Q: What bulk modulus has been measured for Na (298 K)?
A: 6.1 GPa.

Task: give the experimental result for TiO2 (P42/mnm, rutile, fit combined with static X-ray compression data).
Answer: bulk modulus 197 GPa

Q: What bulk modulus has been measured for SrO?
A: 82 GPa.

Task: give the experimental result for RbI (Fm-3m, NaCl type, mean cation polyhedral modulus, equals crystal's by symmetry).
Answer: bulk modulus 11 GPa

Q: What bulk modulus has been measured for La (isothermal, 298 K)?
A: 24 GPa.

Task: give the experimental result for MgSiO3 (Pnma, orthorhombic perovskite).
Answer: bulk modulus 261 GPa

Task: give the experimental result for Sm0.58Y0.42S.
Answer: bulk modulus 26 GPa

Task: give the experimental result for Mg2SiO4 (polycrystal, forsterite, adiabatic).
Answer: bulk modulus 129 GPa

Q: What bulk modulus has been measured for Mg (P63/mmc, hcp)?
A: 37 GPa.

Q: What bulk modulus has been measured for ZnS (cubic, from single-crystal elastic constants at constant E, 298 K)?
A: 78 GPa.

Task: give the experimental result for LiI (Fm-3m, NaCl structure, Murnaghan fit to 45 kbar).
Answer: bulk modulus 17 GPa

Task: give the experimental result for Al65Cu20Fe15 (icosahedral quasicrystal, 298 K).
Answer: bulk modulus 104 GPa